- CdS (film, 205 nm thick, chemical bath deposited): optical gap (measured) 2.54 eV
- ZnO (film, 1.9e+19 carriers per cm³, n-type, 0.7 at% Cl, optical spectroscopy): optical gap (measured) 3.37 eV
- CdS (film, spray pyrolysis film): optical gap (measured) 2.41 eV
- TiO2 (P42/mnm, powder, rutile, heat-treated at 900 C, 41 nm crystallites, diffuse reflectance): optical gap (measured) 2.95 eV